Reported measurements

Experiment gives PbF2 (β, for F) a vacancy migration energy of 0.23 eV. Experiments find that KBr (for Br) has a vacancy migration energy of 1.08 eV.